Measured properties

| compound | density [g/cm³], measured |
|---|---|
| LaBr3 (Ce-doped scintillator) | 5.08 |
| La2GeS5 (monoclinic, La2GeS5 type) | 4.55 |
| Na2SO3 (P-3) | 2.633 |
| TaB (ceramic, bulk density) | 14 |
| Mg0.8795Li0.1205 (hexagonal, 298 K) | 1.6167 |
| UO2(OH)2 (Fmmm, powder, β, X-ray density) | 5.71 |
| LiNbO3 (congruent composition, about 48.5 mol% Li2O) | 4.659 |
| BaSi2O5 (orthorhombic) | 3.7 |
| As (gray, 298 K) | 5.782 |
| H0.5Co1.25(H2O)1.5BP2O8(H2O) (hexagonal, calculated from X-ray cell) | 2.613 |
| Fe (Im-3m, bcc, 293 K) | 7.869 |
| GeO2 (amorphous, fused germania) | 3.604 |
| Fe2S3 (293 K) | 4.3 |
| (NH4)2SnCl6 (cubic, 292 K) | 2.4 |
| Sn (given as specific gravity) | 7.29 |
| YbB6 (nominal MB6, borothermal reduction) | 5.52 |